According to lab measurements, Co0.9974Si0.0026 (for Co, 1051 to 1321 K) has an activation energy of diffusion of 65.4 kcal/mol.
According to lab measurements, Au (for Ni) has an activation energy of diffusion of 42 kcal/mol.
In the laboratory, Cu2O (for Ag, 1073 to 1323 K) shows an activation energy of diffusion of 27.63 kcal/mol.
In the laboratory, Zr0.85Ca0.15O1.85 (polycrystal, for O) shows an activation energy of diffusion of 30.4 kcal/mol.
In the laboratory, KAlSi3O8 (adularia, Or100 composition, for O) shows an activation energy of diffusion of 29.6 kcal/mol.
According to lab measurements, Fe0.4Pt0.6 (polycrystal, for Pt, 1053 to 1693 K) has an activation energy of diffusion of 67.1 kcal/mol.
According to lab measurements, Ni0.9486Mo0.0514 (for Ni) has an activation energy of diffusion of 65.8 kcal/mol.
According to lab measurements, Al2Fe (polycrystal, for Al, 793 to 903 K) has an activation energy of diffusion of 55.5 kcal/mol.
In the laboratory, Ni (for Ag, 1473 to 1673 K) shows an activation energy of diffusion of 66.73 kcal/mol.
In the laboratory, Ag (for Pd, 1009 to 1212 K) shows an activation energy of diffusion of 56.75 kcal/mol.
In the laboratory, Fe (Im-3m, α, bcc, for Fe) shows an activation energy of diffusion of 59.7 kcal/mol.
In the laboratory, InAs (F-43m, zinc blende, for Ge, 873 to 1173 K) shows an activation energy of diffusion of 27 kcal/mol.
According to lab measurements, Ta (self-diffusion, high-temperature data, for Ta) has an activation energy of diffusion of 100.4 kcal/mol.
In the laboratory, Au0.95Pt0.05 (intrinsic diffusion in a concentration gradient, for Au, 1198 to 1328 K) shows an activation energy of diffusion of 45.6 kcal/mol.
In the laboratory, Al (for Ga, 679 to 925 K) shows an activation energy of diffusion of 29.24 kcal/mol.
According to lab measurements, Ag0.935Cd0.065 (tracer diffusion in homogeneous alloy; percentages taken as atomic, for Cd, 844 to 1195 K) has an activation energy of diffusion of 40.5 kcal/mol.